Laboratory data

Cu (approximate value) | experimental | bulk modulus 130 GPa
ZnTe | experimental | bulk modulus 50 GPa
Fe | experimental | bulk modulus 160 GPa
KBr (from cubic single-crystal elastic constants, 298 K) | experimental | bulk modulus 15.1 GPa
Ta (bcc) | experimental | bulk modulus 191 GPa
MnTiO3 (perovskite (MnTiO3-III), isothermal, high-pressure phase, extrapolated to zero pressure, K' assumed 4) | experimental | bulk modulus 227 GPa
Pt (Fm-3m, fcc, 298 K) | experimental | bulk modulus 283 GPa
CrMnFeCoNi (fcc, 300 K) | experimental | bulk modulus 143 GPa
CaO (Fm-3m, halite) | experimental | bulk modulus 106 GPa
SmH3 (hcp, pressure derivative fixed at 4) | experimental | bulk modulus 70 GPa
MgAl2O4 (Fd-3m, spinel) | experimental | bulk modulus 196.9 GPa
Fe3Al2Si3O12 (Ia-3d, garnet (almandite), isothermal, K0' set to 4.0, 298 K) | experimental | bulk modulus 180 GPa
Al2O3 | experimental | bulk modulus 252.5 GPa
Ti2O3 (adiabatic) | experimental | bulk modulus 207.6 GPa
Cr (293 K) | experimental | bulk modulus 160.3 GPa
Y3Al5O12 | experimental | bulk modulus 180 GPa
Dy (isothermal, 298 K) | experimental | bulk modulus 40.327 GPa
Rh (fcc) | experimental | bulk modulus 276 GPa
Ta (bcc) | experimental | bulk modulus 192 GPa